{"formula": "HfC", "source": "experimental", "melting point [K]": 4220}
{"formula": "FeTi2O5 (anosovite)", "source": "experimental", "melting point [K]": 1770}
{"formula": "CdIn2Te4 (I-4, defect chalcopyrite)", "source": "experimental", "melting point [K]": 1060}
{"formula": "NaI", "source": "experimental", "melting point [K]": 928}